[experimental] GdGa2 (P6/mmm, AlB2 type, for Gd): effective paramagnetic moment = 7.9 μB
[experimental] Nb2Co4O9 (P-3c1, for Co): effective paramagnetic moment = 4 μB
[experimental] MnO (for Mn): effective paramagnetic moment = 6.26 μB
[experimental] K2ReBr6 (Fm-3m, K2PtCl6 type, from Curie-Weiss law, for Re): effective paramagnetic moment = 3.7 μB
[experimental] ErFe4P12 (Im-3, filled skutterudite, per formula unit, one rare-earth atom, for Er): effective paramagnetic moment = 9.59 μB
[experimental] UAu2Si2 (I4/mmm, ThCr2Si2 type, for U): effective paramagnetic moment = 3.1 μB
[experimental] Bi1.2Mn0.8Ti1.6O7 (Fd-3m, pyrochlore, oxygen-deficient (O7-δ), moment at the stated temperature, for Mn, 180 K): effective paramagnetic moment = 3.8 μB
[experimental] Fe2(SO4)3 (monoclinic, approximate, fit above 60 K, for Fe): effective paramagnetic moment = 5.9 μB
[experimental] O2SbF6 (per O2+ ion, for O): effective paramagnetic moment = 1.66 μB
[experimental] RbMnF5 (powder, corrected for diamagnetism, for Mn, 295 K): effective paramagnetic moment = 3.9 μB
[experimental] CePtAl2 (Cmcm, polycrystal, MgCuAl2 type, for Ce): effective paramagnetic moment = 2.52 μB
[experimental] FeO (mean over Fe1-xO, x = 0 to 0.09, for Fe, 970 to 1500 K): effective paramagnetic moment = 5.1 μB
[experimental] CuBr2 (for Cu): effective paramagnetic moment = 1.9 μB
[experimental] CoF2 (P42/mnm, rutile, for Co): effective paramagnetic moment = 5.13 μB
[experimental] TmMn12 (I4/mmm, ThMn12 type, from data above the Neel temperature; small Mn contribution included, for Tm): effective paramagnetic moment = 7.6 μB
[experimental] FeB (for Fe): effective paramagnetic moment = 1.84 μB